Reported measurements

- Cu (Fm-3m, fcc, 99.95% pure, given as specific gravity, 293 K): density (measured) 8.9 g/cm³
- SrO2(H2O2)2 (β, monoclinic): density (measured) 3.1 g/cm³
- CsB12Be4Al4O28 (P-43m, rhodizite): density (measured) 3.4 g/cm³
- NaY3SiS7 (hexagonal, calculated from cell): density (measured) 3.8 g/cm³
- FeF3: density (measured) 3.5 g/cm³
- NaI (cubic, Tl-doped scintillator host): density (measured) 3.7 g/cm³
- SiC (β, whiskers): density (measured) 3.2 g/cm³
- Ce5S7: density (measured) 5.3 g/cm³